Measured properties

## Hf (β, for N, 2103 to 2383 K)
Measured results
activation energy of diffusion: 124 kJ/mol

## Ni (self-diffusion, for Ni)
Measured results
activation energy of diffusion: 279 kJ/mol